Laboratory data

composition	density (experimental) [g/cm³]
Ne (Fm-3m, fcc, 4 K)	1.508
Pt2FeNi (P4/mmm, ferronickelplatinum, calculated from X-ray cell)	15.39
K2Cd(CN)4 (298 K)	1.847
CeN (cubic)	8.09
Ba (bcc)	3.58
ThSiO4 (I41/amd, thorite)	6.7
Ag2S (acanthite, from specific gravity)	7.22
Fe (Fm-3m, γ, fcc, 1185 K)	7.694